Experimental results

| formula | diffusion prefactor D0 [cm²/s], experimental |
|---|---|
| Nb (Im-3m, bcc, for C) | 0.01 |
| Ge (for Si) | 43 |
| U (Im-3m, polycrystal, γ, for U, 1073 to 1343 K) | 0.00233 |
| V (bcc, self-diffusion, for V) | 0.014 |
| Mg (for In, along c, 747 to 906 K) | 1.8 |
| Zr (P63/mmc, α (hcp), for H) | 0.0007 |
| Fe (polycrystal, α, paramagnetic, for Co, 1073 to 1177 K) | 118 |
| Ni (chemical diffusion, 0-0.9 at% Ti, for Ti, 1373 to 1573 K) | 0.86 |
| W (Im-3m, bcc, monovacancy term of two-exponential fit, for W, 1700 to 3400 K) | 0.04 |
| TmPO4 (I41/amd, zircon structure, 3He, synthetic, preferentially parallel to c, for He, along c) | 8270 |
| Ni (Fm-3m, fcc, for Cu) | 0.27 |
| In (trace Tl, for Tl) | 0.049 |